When CsHo(SO4)2(H2O)4 is measured, the unit cell is a = 6.472 Å, b = 18.992 Å, c = 8.767 Å.
Researchers measured LaNi4.5Fe0.5 (P6/mmm, CaCu5 type) and found that its unit cell is a = 5.037 Å, c = 4.001 Å.
When Cs2MnCl4(H2O)2 (triclinic cell, along b) is measured, the unit cell is b = 6.66 Å.
Researchers measured TiC (Fm-3m, NaCl type, 298 K) and found that its unit cell is a = 4.326 Å.
Researchers measured (N2S2SeCl)(AlCl4) (P21/n setting) and found that its unit cell is a = 9.237 Å, b = 10.685 Å, c = 11.332 Å.
Researchers measured LiNbO3 (film, strained film on c-plane sapphire, grown at 675 C, 298 K) and found that its unit cell is c = 13.801 Å.
Researchers measured W20O58 (β) and found that its unit cell is a = 12.05 Å, b = 3.767 Å, c = 23.59 Å.
Researchers measured PbZr0.52Ti0.48O3 (tetragonal perovskite) and found that its unit cell is a = 4.036 Å, c = 4.146 Å.
Researchers measured Tb3FeB7 (Y3FeB7 type, 298 K) and found that its unit cell is a = 3.397 Å, b = 15.64 Å, c = 9.413 Å.
When K2Ca(SO4)2(H2O) (syngenite) is measured, the unit cell is a = 9.771 Å, b = 7.145 Å, c = 6.247 Å.
Researchers measured Cu2S (α, cubic, high-temperature phase, above 708 K) and found that its unit cell is a = 5.725 Å.
When MnCl2(H2O)2 (monoclinic, CoCl2·2H2O type, 298 K) is measured, the unit cell is c = 3.691 Å.
Researchers measured La (Fm-3m, β, A1 (fcc), phase stable above 310 C) and found that its unit cell is a = 5.31 Å.
When KH3(SeO3)2 (I, 298 K) is measured, the unit cell is a = 16.15 Å, b = 6.25 Å, c = 6.298 Å.
Researchers measured Tl2Ba2CuO6 (Tl-2201, nominal formula, Tl:Ba:Cu = 0.6:0.628:0.372) and found that its unit cell is a = 3.861 Å, c = 23.133 Å.
When BC0.9N (cubic, C content uncertain by 0.2) is measured, the unit cell is a = 3.604 Å.
Researchers measured Mg2SiO4 (forsterite) and found that its unit cell is a = 10.19 Å, b = 5.978 Å.
When Li8Ga2Sb2O12 (monoclinic) is measured, the unit cell is a = 5.135 Å, b = 8.875 Å, c = 5.155 Å.
When Ba0.95Ca0.05Ti0.95Sn0.05O3 (P4mm, tetragonal perovskite, coexists with orthorhombic phase, 298 K) is measured, the unit cell is a = 4.005 Å, c = 4.038 Å.
Researchers measured Na2H(PO3)3 (triclinic) and found that its unit cell is a = 7.72 Å, b = 6.76 Å, c = 7.11 Å.
Researchers measured FeMn2O4 (tetragonal spinel, pseudocubic spinel cell, 298 K) and found that its unit cell is a = 8.31 Å, c = 8.85 Å.
Researchers measured Ti3O5 (β (monoclinic), 298 K) and found that its unit cell is a = 9.9 Å.
When InSn2Bi3Se8 (monoclinic) is measured, the unit cell is a = 13.557 Å, b = 4.13 Å, c = 15.252 Å.
When Sr(Sr0.5Ta0.5)O2.75 (perovskite, (NH4)3FeF6 type) is measured, the unit cell is a = 8.34 Å.